Values from experiment

Task: give the experimental result for LiBr (vacancy pair).
Answer: Schottky defect formation energy 1.8 eV

Q: What Schottky defect formation energy has been measured for NH4Cl (CsCl type)?
A: 2.2 eV.

Q: What Schottky defect formation energy has been measured for KCl?
A: 2.3 eV.

Q: What Schottky defect formation energy has been measured for KBr (tabulated as vacancy formation enthalpy)?
A: 2.4 eV.

Q: What Schottky defect formation energy has been measured for LiF (enthalpy)?
A: 2.4 eV.

Task: give the experimental result for KBr (enthalpy per Schottky pair).
Answer: Schottky defect formation energy 2.4 eV

Task: give the experimental result for KBr (from doped material).
Answer: Schottky defect formation energy 2.4 eV